formula	unit cell (experimental)
SrTiO3 (film, laser-ablated strained film on (100) LaAlO3, as-deposited)	a = 3.903 Å, b = 3.912 Å, c = 3.905 Å
Mo2C (α, subcell)	a = 4.732 Å, b = 6.037 Å, c = 5.204 Å